Reported measurements

compound, source, density [g/cm³]
"KHCO3 (P21/c, kalicinite, specific gravity, average of three measurements)", experimental, 2.168
"Cu2CdSiTe4 (I-42m, stannite, 300 K)", experimental, 5.86